- FeF3: melting point (lab-measured) 1102 °C
- AsH3: melting point (lab-measured) -117 °C
- Fe (δ-ferrite, bcc): melting point (lab-measured) 1538 °C
- AsCl3: melting point (lab-measured) -19 °C
- ThS2: melting point (lab-measured) 1900 °C
- NaF (villiaumite): melting point (lab-measured) 996 °C
- KHg4: melting point (lab-measured) 173 °C
- Li3Hg (congruent): melting point (lab-measured) 375 °C
- LaSn3 (Pm-3m, AuCu3 type): melting point (lab-measured) 1138 °C
- Sr(OH)2: melting point (lab-measured) 512 °C
- CaAl4O7 (incongruent): melting point (lab-measured) 1762 °C
- HfB2 (melting or dissociation, not distinguished): melting point (lab-measured) 3250 °C
- TeI4 (in vacuum): melting point (lab-measured) 280 °C
- Nb: melting point (lab-measured) 2450 °C
- DyBr3 (R-3, FeCl3 type): melting point (lab-measured) 879 °C
- Na2CO3(H2O)10 (loses water at 33.5 C): melting point (lab-measured) 34 °C
- Ce2SnSe4 (incongruent): melting point (lab-measured) 870 °C
- CsCu2Cl3: melting point (lab-measured) 274 °C
- Na2SO4(H2O)10: melting point (lab-measured) 32.5 °C
- Mn3O4 (in air): melting point (lab-measured) 1557 °C
- NaNiF3: melting point (lab-measured) 1045 °C
- LiBH4 (hexagonal): melting point (lab-measured) 287 °C
- PbCl2: melting point (lab-measured) 496 °C
- NiCl2: melting point (lab-measured) 989 °C